Experiment gives K2MnF3SO4 (Pbcn, bridging O(1), for S-O) a bond length of 1.5 Å.